Laboratory data

## SmBa2Cu3O7 (ceramic, orthorhombic 1-2-3, zero resistance; oxygen content 7-delta)
Experimental results
superconducting temperature: 87 K

## LuRh4B4 (tetragonal)
Experimental results
superconducting temperature: 12 K

## TlBa2(Ca0.8Y0.2)Cu2O7 (1212)
Experimental results
superconducting temperature: 105 K

## YBa2Cu2.89Al0.11O7 (nominal O7, oxygen content not determined)
Experimental results
superconducting temperature: 82 K

## Ti0.630Nb0.370 (Im-3m, bcc, transition midpoint; beta-annealed and quenched)
Experimental results
superconducting temperature: 9 K

## YBa2Cu3O6.92 (powder, orthorhombic Y123)
Experimental results
superconducting temperature: 94 K

## LuC2 (tetragonal)
Experimental results
superconducting temperature: 3.3 K

## ThRh4B4 (tP18 (CeCo4B4 type))
Experimental results
superconducting temperature: 4.3 K

## Ag1.6Mo6.4S8 (Chevrel (PbMo6S8 type))
Experimental results
superconducting temperature: 9.1 K

## NbC0.88 (Fm-3m, B1, disordered)
Experimental results
superconducting temperature: 4.4 K

## Nb3Ge (Pm-3n, A15, quenched material)
Experimental results
superconducting temperature: 17 K

## Li0.6NbO2 (powder, onset, partial superconducting volume fraction)
Experimental results
superconducting temperature: 5.5 K

## Nb (film, thin film for nanowire detectors, Tc reduced from bulk)
Experimental results
superconducting temperature: 4.5 K

## TaC (Fm-3m, NaCl type)
Experimental results
superconducting temperature: 9.5 K

## FeSe0.5Te0.5 (bulk)
Experimental results
superconducting temperature: 15 K

## Sn (white tin (β))
Experimental results
superconducting temperature: 3.7 K